Laboratory data

In the laboratory, H2S2 shows a heat of fusion of 7.5 kJ/mol.
According to lab measurements, Pr (cI) has a heat of fusion of 6.89 kJ/mol.
In the laboratory, HgCl2 shows a heat of fusion of 17.36 kJ/mol.
According to lab measurements, NiF2 has a heat of fusion of 69 kJ/mol.
According to lab measurements, SiO2 has a heat of fusion of 9.6 kJ/mol.
In the laboratory, Bi2Te3 shows a heat of fusion of 119.7 kJ/mol.
According to lab measurements, Sn has a heat of fusion of 7.076 kJ/mol.
According to lab measurements, As has a heat of fusion of 24.4 kJ/mol.
In the laboratory, WCl6 shows a heat of fusion of 6.7 kJ/mol.
In the laboratory, KCN (I) shows a heat of fusion of 14.6 kJ/mol.
According to lab measurements, Fe3O4 has a heat of fusion of 138 kJ/mol.
In the laboratory, CaAl2Si2O8 (P-1, anorthite) shows a heat of fusion of 136.4 kJ/mol.